BaCl2(H2O)2 (298 K) by measurement -> standard entropy 48.5 cal/(mol K)
SrHPO4 by measurement -> standard entropy 31.2 cal/(mol K)